Reported measurements

Ag (600 K) was studied experimentally, and its linear thermal expansion coefficient equals 21.5 10⁻⁶/K. CaCO3 (R-3c, calcite, in the basal plane, 298 K) was studied experimentally, and its linear thermal expansion coefficient equals -7.4 10⁻⁶/K. As measured, BeO (P63mc, wurtzite, 298 to 873 K) is found to have a linear thermal expansion coefficient of 9.6 10⁻⁶/K. Cd (mean up to 100 C) was studied experimentally, and its linear thermal expansion coefficient equals 29.8 10⁻⁶/K. As measured, Pu (δ′, 725 to 753 K) is found to have a linear thermal expansion coefficient of -63 10⁻⁶/K. Se (hexagonal) was studied experimentally, and its linear thermal expansion coefficient equals 37.9 10⁻⁶/K. As measured, Ni (1000 K) is found to have a linear thermal expansion coefficient of 17.5 10⁻⁶/K. As measured, Al6Si2O13 (polycrystal, mullite, approximate mean value, 298 to 1273 K) is found to have a linear thermal expansion coefficient of 5 10⁻⁶/K. As measured, YBa2Cu3O7 (nominal oxygen content, along b, 298 to 1200 K) is found to have a linear thermal expansion coefficient of 7 10⁻⁶/K. Zr2P2WO12 (ceramic, orthorhombic, 97% dense, sintered with 0.5-1.0 wt% MgO, 303 to 873 K) was studied experimentally, and its linear thermal expansion coefficient equals -3.4 10⁻⁶/K. In (average over axes, 200 K) was studied experimentally, and its linear thermal expansion coefficient equals 28.2 10⁻⁶/K. NbC (298 K) was studied experimentally, and its linear thermal expansion coefficient equals 6.6 10⁻⁶/K. As measured, La2CaB10O19 (along a) is found to have a linear thermal expansion coefficient of 8.642 10⁻⁶/K. As measured, Sc (500 K) is found to have a linear thermal expansion coefficient of 10.7 10⁻⁶/K. Mo2C (β, mean over unstated temperature range) was studied experimentally, and its linear thermal expansion coefficient equals 7.8 10⁻⁶/K. Cu (oxygen-free copper, C10200, wrought, 293 to 573 K) was studied experimentally, and its linear thermal expansion coefficient equals 17.6 10⁻⁶/K. Al2O3 (ceramic, 99.8% pure, zero porosity, 298 to 573 K) was studied experimentally, and its linear thermal expansion coefficient equals 7.8 10⁻⁶/K. As (along c, 85 K) was studied experimentally, and its linear thermal expansion coefficient equals 31.25 10⁻⁶/K. As measured, Al2O3 (hexagonal, along a) is found to have a linear thermal expansion coefficient of 6.65 10⁻⁶/K. Zr2P2WO12 (ceramic, 95.9% dense, sintered at 1673 K for 10 min, 298 to 1000 K) was studied experimentally, and its linear thermal expansion coefficient equals -2.61 10⁻⁶/K. As measured, Ta (273 to 373 K) is found to have a linear thermal expansion coefficient of 6.58 10⁻⁶/K. BaSmCo1.8Fe0.2O6 (double perovskite, oxygen-deficient (O6-delta), high-temperature range, may include chemical expansion, 743 to 1373 K) was studied experimentally, and its linear thermal expansion coefficient equals 20.4 10⁻⁶/K. As measured, SiO2 (amorphous, silica glass, approximate) is found to have a linear thermal expansion coefficient of 0.5 10⁻⁶/K. UN (293 K) was studied experimentally, and its linear thermal expansion coefficient equals 7.4 10⁻⁶/K.